- Mo (zero field): superconducting temperature (experimental) 0.96 K
- Pd2.5Se: superconducting temperature (experimental) 2.3 K
- ZrOs2: superconducting temperature (experimental) 3 K
- HgBa2Ca2Cu3O9: superconducting temperature (experimental) 133 K
- YbBa2Cu3O7 (Yb-123, highest reported, nominal oxygen content): superconducting temperature (experimental) 89 K
- LuRh4B4 (upper end of transition width, zero pressure): superconducting temperature (experimental) 11.24 K
- FeSe (tetragonal, onset, zero field, Fe-deficient Fe0.92Se crystal with Fe7Se8 intergrowth): superconducting temperature (experimental) 11.9 K
- YBa2Cu3O7 (film, resistive midpoint, laser-deposited c-axis film on NdGaO3): superconducting temperature (experimental) 90.3 K
- YBa2Cu3O6.9 (ceramic, orthorhombic): superconducting temperature (experimental) 92 K
- Mo0.3Tc0.7: superconducting temperature (experimental) 12 K
- GaV1.95: superconducting temperature (experimental) 5.3 K
- FeSe (monolayer, single-layer film): superconducting temperature (experimental) 65 K
- TmMo6S8 (Chevrel phase): superconducting temperature (experimental) 2 K
- YB6 (polycrystal, arc-melted): superconducting temperature (experimental) 6.8 K
- ZrNCl0.7 (β): superconducting temperature (experimental) 13 K
- YBa2Cu3O7 (nominal formula, oxygen content variable): superconducting temperature (experimental) 93 K
- Ti: superconducting temperature (experimental) 0.38 K
- Lu2C3 (I-43d, Pu2C3 type): superconducting temperature (experimental) 15 K
- Bi2Sr2CaCu2O8 (Bi-2212, nominal oxygen content): superconducting temperature (experimental) 87 K
- LaRhSn (P-62m, polycrystal, ZrNiAl type): superconducting temperature (experimental) 2 K
- B0.3Ru0.7 (P63mc, D10_2): superconducting temperature (experimental) 2.58 K
- YBa2Cu3O7 (film, c-axis oriented laser-ablated film on sapphire, approximate): superconducting temperature (experimental) 87 K
- MgB2 (polycrystal, 1.4 wt% O in starting boron, synthesised at 2 GPa, 900 C): superconducting temperature (experimental) 38.2 K
- Pb (crystalline bulk element, uncharged): superconducting temperature (experimental) 7.2 K
- YBa2Cu4O8 (polycrystal): superconducting temperature (experimental) 78.7 K
- La78Ni22 (amorphous, liquid-quenched): superconducting temperature (experimental) 3 K
- Sn (film, film produced below 10 K): superconducting temperature (experimental) 4.7 K
- GdBa2Cu3O7.08 (orthorhombic, resistive midpoint, as grown in O2): superconducting temperature (experimental) 93.8 K
- Nb0.2Re0.8 (I-43m, α-Mn type): superconducting temperature (experimental) 8.83 K
- Yb0.7Ca0.3(Ba0.8Sr0.2)2Cu3O6.1 (ceramic, tetragonal 1-2-3 type, oxygen-reduced): superconducting temperature (experimental) 50 K
- Mo68Si32 (amorphous): superconducting temperature (experimental) 7.4 K
- Mo75Os25 (Pm-3n, A15): superconducting temperature (experimental) 13.1 K